{"formula": "CaAl3(PO4)2(OH)5(H2O) (R-3m, crandallite, hexagonal)", "source": "experimental", "unit cell": "a = 7.005 Å, c = 16.192 Å"}